Reported measurements

Experiments find that Hg (solid, solid at melting point, 234 K) has a density of 14.2 g/cm³.
Experiment gives CaAl2(CO3)2(OH)4(H2O)2 (alumohydrocalcite) a density of 2.231 g/cm³.
Experiments find that BaMnF6 (BaGeF6 type, X-ray density) has a density of 4.58 g/cm³.
Experiments find that CaBr2 has a density of 3.354 g/cm³.
Experiments find that Ba(Sc0.5Nb0.5)O3 (perovskite-type) has a density of 6.031 g/cm³.
Experiment gives Na0.9K0.1Cl (X-ray density from lattice constant) a density of 2.1363 g/cm³.
Experiments find that Li6.4Cd4.8Sn4Se16 (orthorhombic, calculated from X-ray cell, 153 K) has a density of 4.697 g/cm³.
Experiments find that PuO1.51 (α-Pu2O3, body-centred cubic) has a density of 10.44 g/cm³.
Experiment gives Mg (polycrystal, extruded, 0.15% porosity) a density of 1.737 g/cm³.
Experiments find that CoSi (P213, FeSi type) has a density of 6.571 g/cm³.
Experiments find that NaAl(SO4)2 has a density of 2.85 g/cm³.
Experiment gives VB2 (hexagonal, theoretical density) a density of 5.1 g/cm³.
Experiment gives Li3PO4 (crystal or theoretical maximum density) a density of 2.46 g/cm³.
Experiments find that TiC (NaCl type) has a density of 4.93 g/cm³.
Experiment gives Ba3GaAs3 (orthorhombic, calculated from X-ray cell, 200 K) a density of 5.17 g/cm³.
Experiment gives WB (tetragonal, X-ray density) a density of 16 g/cm³.
Experiments find that LaCl3 (hexagonal, 298 K) has a density of 3.848 g/cm³.
Experiments find that K4Pb6(PO4)4(SO4)2 (hexagonal, directly measured) has a density of 5.29 g/cm³.
Experiment gives Cu5FeS4 (P-421c, bornite) a density of 5.09 g/cm³.
Experiments find that Ar (solid, frozen solid) has a density of 1.65 g/cm³.
Experiments find that SiO2 (alpha-quartz) has a density of 2.65 g/cm³.
Experiments find that Cu2SrSiS4 (X-ray density, trigonal) has a density of 3.825 g/cm³.
Experiments find that Mn (293 K) has a density of 7.41 g/cm³.
Experiments find that CoSeO4(H2O)7 has a density of 2.135 g/cm³.
Experiment gives Sn (β, tetragonal, 293 K) a density of 7.265 g/cm³.
Experiments find that Bi3O(OH)(VO4)2 (schumacherite) has a density of 6.86 g/cm³.
Experiments find that Mo (specific gravity of solid metal) has a density of 10.2 g/cm³.
Experiments find that BaH2 has a density of 4.156 g/cm³.
Experiments find that KNdSiS4 (monoclinic, X-ray density) has a density of 3.211 g/cm³.
Experiment gives K4P2O7(H2O)3 (printed as specific gravity) a density of 2.33 g/cm³.
Experiment gives CuSO4(H2O)5 (chalcanthite) a density of 2.3 g/cm³.
Experiments find that BeB2 has a density of 2.42 g/cm³.